Laboratory data

NaMg3Al6(BO3)3Si6O18(OH)4 (dravite tourmaline) | lab-measured | birefringence 0.018
S (at 589 nm) | lab-measured | birefringence 0.291
BaTiO3 (at 589 nm, tetragonal, optically negative, nc < na, 298 K) | lab-measured | birefringence 0.055
AlO(OH) (at 589 nm, diaspore (α)) | lab-measured | birefringence 0.048
SiO2 (at 589 nm, coesite) | lab-measured | birefringence 0.005
PbO (at 671 nm, massicot, greatest minus least index, Li light) | lab-measured | birefringence 0.2
Be3Al2Si6O18 (beryl, common natural beryl, minor alkalis) | lab-measured | birefringence 0.006
Cs2Zn(SO4)2(H2O)6 (at 589 nm, monoclinic Tutton's salt) | lab-measured | birefringence 0.0071